{"formula": "Sm2(MoO4)3 (orthorhombic, along c, 298 K)", "source": "measured", "spontaneous polarisation [μC/cm²]": 0.24}
{"formula": "Pb(Mn0.0333Nb0.0667Zr0.468Ti0.432)O3 (film, perovskite, saturation polarisation from loop at 1 kHz, polycrystalline film)", "source": "measured", "spontaneous polarisation [μC/cm²]": 37.4}
{"formula": "LiTaO3 (221 K)", "source": "measured", "spontaneous polarisation [μC/cm²]": 50}
{"formula": "Pb(Zr0.52Ti0.48)O3 (film, polycrystalline, RF sputtered, target composition)", "source": "measured", "spontaneous polarisation [μC/cm²]": 21.6}
{"formula": "(NH4)2Cd2(SO4)3 (93 K)", "source": "measured", "spontaneous polarisation [μC/cm²]": 0.5}
{"formula": "KH2PO4 (100 K)", "source": "measured", "spontaneous polarisation [μC/cm²]": 4.6}
{"formula": "LiH3(SeO3)2", "source": "measured", "spontaneous polarisation [μC/cm²]": 10}
{"formula": "SbSI (283 K)", "source": "measured", "spontaneous polarisation [μC/cm²]": 15}
{"formula": "Sr4KLiNb10O30 (tetragonal, along c, 298 K)", "source": "measured", "spontaneous polarisation [μC/cm²]": 28}
{"formula": "KH2AsO4 (maximum value, below Curie temperature)", "source": "measured", "spontaneous polarisation [μC/cm²]": 5}
{"formula": "BaTiO3 (tetragonal perovskite, approximate)", "source": "measured", "spontaneous polarisation [μC/cm²]": 26}
{"formula": "LiTaO3 (near-stoichiometric layer made by vapour transport equilibration, approximate, along c, 473 K)", "source": "measured", "spontaneous polarisation [μC/cm²]": 60}
{"formula": "YMnO3 (P63cm, hexagonal, approximate, along c)", "source": "measured", "spontaneous polarisation [μC/cm²]": 6}
{"formula": "Pb5Ge2SiO11", "source": "measured", "spontaneous polarisation [μC/cm²]": 1.7}
{"formula": "Sr0.6Ba0.4Nb2O6", "source": "measured", "spontaneous polarisation [μC/cm²]": 32}
{"formula": "Ca2B6O11(H2O)5 (colemanite, 253 K)", "source": "measured", "spontaneous polarisation [μC/cm²]": 0.45}
{"formula": "BaTiO3 (tetragonal perovskite, along c, 298 K)", "source": "measured", "spontaneous polarisation [μC/cm²]": 26}
{"formula": "Ba2NaNb5O15 (orthorhombic, along c)", "source": "measured", "spontaneous polarisation [μC/cm²]": 40}